In the laboratory, TmCrO3 shows a Néel temperature of 124 K. In the laboratory, TmTe (Fm-3m, NaCl type, approximate value) shows a Néel temperature of 0.4 K. According to lab measurements, CePt2In7 (polycrystal) has a Néel temperature of 5.4 K. According to lab measurements, Tb (helix to paramagnet) has a Néel temperature of 230 K. In the laboratory, ZnMn2Se4 (Fd-3m, spinel) shows a Néel temperature of 150 K. In the laboratory, Dy (helimagnetic to paramagnetic) shows a Néel temperature of 180 K. According to lab measurements, Ca3CoMnO6 (R-3c) has a Néel temperature of 16 K. In the laboratory, LaTiO3 (GdFeO3 type, canted, weak ferromagnetism) shows a Néel temperature of 150 K. According to lab measurements, BiFeO3 has a Néel temperature of 646 K. In the laboratory, Li2IrO3 (C2/m, α) shows a Néel temperature of 15 K. According to lab measurements, CeB6 (Pm-3m, CaB6 type) has a Néel temperature of 2.3 K. In the laboratory, MnCr2S4 (C2/m, monoclinic NiAs-defect high-pressure form, approximate) shows a Néel temperature of 70 K. In the laboratory, DyIr2Si2 shows a Néel temperature of 40 K. In the laboratory, Nd (cubic sites) shows a Néel temperature of 8.2 K. In the laboratory, Fe1.14Te shows a Néel temperature of 65 K. According to lab measurements, PrFe2Si2 has a Néel temperature of 7.7 K. According to lab measurements, FeGe (B35) has a Néel temperature of 389 K. According to lab measurements, CeIr2Sn2 has a Néel temperature of 4.1 K. According to lab measurements, SmCu4Ag (F-43m, polycrystal, AuBe5 type) has a Néel temperature of 7 K. According to lab measurements, MnAlF5 has a Néel temperature of 2.6 K. In the laboratory, Tm (upper transition, ferromagnetic at lower temperature) shows a Néel temperature of 56 K. According to lab measurements, FeCO3 has a Néel temperature of 38 K. According to lab measurements, Cu2FeSnS4 (I-42m, stannite, approximate) has a Néel temperature of 6 K. According to lab measurements, Tb (P63/mmc, hcp) has a Néel temperature of 230 K.